formula	density (experimental) [g/cm³]
FeS2 (Pnnm, marcasite, specific gravity of mineral, 298 K)	4.887
BN (h-BN)	2.298
CsInSn2Se6 (trigonal)	5.02
CaAl2(Si2O7)(OH)2(H2O) (lawsonite, specific gravity)	3.09
TbB2 (hexagonal, theoretical density)	8.34
TlBr (Pm-3m, B2)	7.557
NaBF3OH (293 K)	2.46
GeO2 (amorphous, vitreous)	3.6
TlI0.543Br0.457 (KRS-5)	7.37
Be2SiO4 (phenakite, specific gravity)	2.96
Te2(SeO4)O3 (Pmn21)	4.85
CaFe(SiO3)2 (C2/c, hedenbergite (diopside type), 298 K)	3.632
Eu (bcc)	5.24
(NH4)2HPO4 (monoclinic, 293 K)	1.619
InP (F-43m, zincblende, 300 K)	4.79
CaTiO3 (perovskite, optically isometric, stabilised by a few per cent calcium aluminate in solid solution)	4.05